Values from experiment

BiS by measurement -> melting point 685 °C
S2Br2 by measurement -> melting point -39.5 °C
YBa2Cu3O7 (incongruent, in air, approximate, oxygen content 7-x) by measurement -> melting point 1015 °C
Ag0.93Pt0.07 (12 wt% Pt) by measurement -> melting point 970 °C
LiNa2Be2F7 (congruent) by measurement -> melting point 355 °C
NaF by measurement -> melting point 990 °C
LaF3 (tysonite) by measurement -> melting point 1493 °C
MgTiO3 (congruent) by measurement -> melting point 1630 °C
ZrC (Fm-3m, NaCl type (B1)) by measurement -> melting point 3540 °C
F2 (solid, freezing point) by measurement -> melting point -219.62 °C
TlCl3(H2O)4 by measurement -> melting point 37 °C
Ga (Cmcm, gamma, metastable form) by measurement -> melting point -35.6 °C